Values from experiment

By experiment, one obtains for FeO (Fm-3m, wustite, NaCl type, Fe-deficient, Fe0.83-0.95O, for Fe-O) a bond length of 2.15 Å. By experiment, one obtains for Mn (γ, face-centred tetragonal, for Mn-Mn) a bond length of 2.58 Å. Measurements on PbTiO3 (tetragonal perovskite, shortest of three Pb-O distances, for Pb-O) yield a bond length of 2.53 Å. By experiment, one obtains for Al2Si2O5(OH)4 (Cc, nacrite, mean over tetrahedral site T2, for Si-O) a bond length of 1.62 Å. By experiment, one obtains for UIr2Si2 (P4/nmm, CaBe2Ge2 type, shorter of two U-Ir distances, for U-Ir) a bond length of 3.113 Å. Measurements on Li (for Li-Li, 78 K) yield a bond length of 3.023 Å. By experiment, one obtains for U2N2S (P-3m1, La2O3 type, for U-S) a bond length of 2.87 Å. By experiment, one obtains for Al13Cr4Si4 (α, for Al-Cr) a bond length of 2.46 Å. Measurements on EuHBr (P4/nmm, matlockite type (PbFCl), for Eu-H) yield a bond length of 2.503 Å. By experiment, one obtains for Al2Si2O5(OH)4 (Cc, dickite, mean over tetrahedral site Si2, for Si-O) a bond length of 1.612 Å. By experiment, one obtains for CsCl (for Cs-Cl, 298 K) a bond length of 3.559 Å. Measurements on S (ϱ (cyclohexasulfur, S6), for S-S) yield a bond length of 2.06 Å. Measurements on BaCoF4 (Cmc21, for Co-F) yield a bond length of 1.972 Å. By experiment, one obtains for Cu12Sb4S13 (I-43m, tetrahedrite, Cu(2)-S(1), for Cu-S) a bond length of 2.23 Å. Measurements on KNd(PO3)4 (P21, α, average, 8-coordinate Nd, for Nd-O) yield a bond length of 2.44 Å. Measurements on Al2O3 (R-3c, corundum, three longer bonds, to shared-face oxygens, for Al-O) yield a bond length of 1.97 Å. Measurements on BaFe12O19 (P63/mmc, magnetoplumbite, octahedral Fe(5)-O(4), for Fe-O) yield a bond length of 2.106 Å. Measurements on PtSn2 (Fm-3m, fluorite, for Pt-Sn) yield a bond length of 2.78 Å. Measurements on GaAs (F-43m, zincblende, from lattice constant, for Ga-As, 298 K) yield a bond length of 2.448 Å. Measurements on Mg2P2O7 (α, average, terminal O, for P-O) yield a bond length of 1.52 Å. Measurements on CeSF (P4/nmm, powder, E01 type, tetragonal, for Ce-F) yield a bond length of 2.36 Å. By experiment, one obtains for Mg2SiO4 (Pnma, olivine, average Si-O distance, for Si-O) a bond length of 1.63 Å. By experiment, one obtains for LiI (face-centered cubic alkali halide, for Li-I) a bond length of 3 Å. By experiment, one obtains for CsAl(SO4)2(H2O)12 (alum, water H2O(2), second H, for O-H) a bond length of 0.995 Å. Measurements on YSb (six-coordinated, for Y-Sb) yield a bond length of 3.08 Å. Measurements on Au (fcc, for Au-Au) yield a bond length of 2.886 Å. Measurements on VF2 (P42/mnm, rutile, four equal bonds of MX6 octahedron, for V-F) yield a bond length of 2.091 Å. Measurements on RbFeS2 (C2/c, intra-chain Fe-Fe separation, for Fe-Fe) yield a bond length of 2.71 Å. By experiment, one obtains for Ar (solid, for Ar-Ar) a bond length of 3.8 Å. By experiment, one obtains for Nb2O5 (Pbam, T, shortest of many unequal Nb-O distances, for Nb-O, 298 K) a bond length of 1.77 Å. By experiment, one obtains for PdAs2 (Pa-3, pyrite type, for As-As, 298 K) a bond length of 2.426 Å. By experiment, one obtains for Ni2P2O7 (α, average, bridging O, for P-O) a bond length of 1.6 Å.